Laboratory data

Experiments find that NaNH4SO4(H2O)2 (at 632.8 nm, lecontite, phase I, r41, 296 K) has a Pockels coefficient of 0.37 pm/V. Experiment gives CdS (at 3390 nm, hexagonal, point group 6mm, r13) a Pockels coefficient of 3.5 pm/V. Experiments find that KNbO3 (at 633 nm, r51, unclamped (low frequency)) has a Pockels coefficient of 105 pm/V. Experiment gives CuI (at 550 nm, r41) a Pockels coefficient of -5 pm/V. Experiments find that KH2PO4 (at 633 nm, tetragonal (-42m), r41) has a Pockels coefficient of 8 pm/V. Experiments find that LiTaO3 (R3c, at 633 nm, lithium niobate type, r13, clamped) has a Pockels coefficient of 7 pm/V. Experiment gives KH2PO4 (r63, 298 K) a Pockels coefficient of 11 pm/V. Experiments find that GaAs (at 1064.2 nm, r41, clamped, 298 K) has a Pockels coefficient of -1.3 pm/V.